Laboratory data

Researchers measured SmRe2 (P63/mmc, MgZn2 type (C14)) and found that its unit cell is c = 8.804 Å.
When YNbO4 (I41/a, scheelite type) is measured, the unit cell is a = 5.186 Å, c = 11.075 Å.